{"formula": "NaAlSi3O8 (albite, 298 K)", "source": "experimental", "elastic constant C12 [GPa]": 36}
{"formula": "Ag0.9683Sn0.0317 (298 K)", "source": "experimental", "elastic constant C12 [GPa]": 92.2}
{"formula": "Au (293 K)", "source": "experimental", "elastic constant C12 [GPa]": 157}
{"formula": "Na2SO4 (thenardite, 298 K)", "source": "experimental", "elastic constant C12 [GPa]": 29.8}
{"formula": "ZnS (cubic, constant E, 298 K)", "source": "experimental", "elastic constant C12 [GPa]": 65.34}
{"formula": "Ag (adiabatic, 300 K)", "source": "experimental", "elastic constant C12 [GPa]": 93.7}
{"formula": "KBr", "source": "experimental", "elastic constant C12 [GPa]": 5.6}
{"formula": "Mg2GeO4 (Fd-3m, spinel, 298 K)", "source": "experimental", "elastic constant C12 [GPa]": 118}
{"formula": "HgTe (cubic)", "source": "experimental", "elastic constant C12 [GPa]": 36.6}
{"formula": "RbCl (cubic, 298 K)", "source": "experimental", "elastic constant C12 [GPa]": 6.2}
{"formula": "ZrO2 (cubic, Y2O3-stabilised, 4-20 wt% Y2O3)", "source": "experimental", "elastic constant C12 [GPa]": 110}
{"formula": "Co (hexagonal, 298 K)", "source": "experimental", "elastic constant C12 [GPa]": 165.1}
{"formula": "AgMg (Pm-3m, B2, 298 K)", "source": "experimental", "elastic constant C12 [GPa]": 56}
{"formula": "Ar (solid, 0 K)", "source": "experimental", "elastic constant C12 [GPa]": 1.83}
{"formula": "Na0.44Ca0.56Al1.56Si2.44O8 (plagioclase, natural An56, finely twinned, treated as monoclinic, X=a Y=b Z=c*)", "source": "experimental", "elastic constant C12 [GPa]": 52.1}
{"formula": "RbI (Fm-3m, rock salt)", "source": "experimental", "elastic constant C12 [GPa]": 3.75}
{"formula": "LiNbO3 (298 K)", "source": "experimental", "elastic constant C12 [GPa]": 55}
{"formula": "H2O (hexagonal ice, 250 K)", "source": "experimental", "elastic constant C12 [GPa]": 6.6}
{"formula": "Mg1.7Fe0.22H0.16SiO4 (ringwoodite (γ, spinel), hydrous, about 1 wt.% H2O, 298 K)", "source": "experimental", "elastic constant C12 [GPa]": 115}
{"formula": "Si (298 K)", "source": "experimental", "elastic constant C12 [GPa]": 63.93}
{"formula": "Ar (Fm-3m, fcc, 0 K)", "source": "experimental", "elastic constant C12 [GPa]": 1.83}
{"formula": "CaMoO4 (tetragonal 4/m)", "source": "experimental", "elastic constant C12 [GPa]": 66}
{"formula": "Mg3Al2Si3O12 (Ia-3d, pyrope, garnet, 298 K)", "source": "experimental", "elastic constant C12 [GPa]": 117}
{"formula": "Cu0.9541Zn0.0459 (298 K)", "source": "experimental", "elastic constant C12 [GPa]": 119.2}
{"formula": "MgO(Al2O3)2.61 (spinel)", "source": "experimental", "elastic constant C12 [GPa]": 154}
{"formula": "TiO2 (P42/mnm, rutile, 373 K)", "source": "experimental", "elastic constant C12 [GPa]": 173.4}
{"formula": "GaP (F-43m, zincblende, n-type, 1-8e16 cm-3, 300 K)", "source": "experimental", "elastic constant C12 [GPa]": 62.53}
{"formula": "NiCr2O4 (Fd-3m, spinel)", "source": "experimental", "elastic constant C12 [GPa]": 140}
{"formula": "Mo (293 K)", "source": "experimental", "elastic constant C12 [GPa]": 161}
{"formula": "NaCl (298 K)", "source": "experimental", "elastic constant C12 [GPa]": 11.9}
{"formula": "SrTiO3 (cubic perovskite)", "source": "experimental", "elastic constant C12 [GPa]": 103}
{"formula": "Zn (P63/mmc, hcp, 295 K)", "source": "experimental", "elastic constant C12 [GPa]": 36.4}